Researchers measured CoF3 (298 K) and found that its standard entropy is 95.4 J/(mol K).
When VO2 (monoclinic, 298 K) is measured, the standard entropy is 47.1 J/(mol K).
When CdSO4 (298 K) is measured, the standard entropy is 123.39 J/(mol K).
When Pu (298.15 K) is measured, the standard entropy is 50.3 J/(mol K).
Researchers measured Fe (298.15 K) and found that its standard entropy is 27.31 J/(mol K).
When La2Te3 (298 K) is measured, the standard entropy is 223.4 J/(mol K).
Researchers measured Tl2O (298 K) and found that its standard entropy is 126 J/(mol K).
Researchers measured FeSe0.96 (298 K) and found that its standard entropy is 69.2 J/(mol K).